Experimental results

HoMnO3 (orthorhombic perovskite, upper magnetic transition, E-type order forms at lower temperature) by measurement -> Néel temperature 49 K
TbFeO3 (orthorhombic, rare-earth sublattice ordering only, hydrothermal sample) by measurement -> Néel temperature 3.5 K
Gd2BaCuO5 by measurement -> Néel temperature 12 K
Mn3Ge (P63/mmc, D0_19, composition Mn3.4Ge) by measurement -> Néel temperature 395 K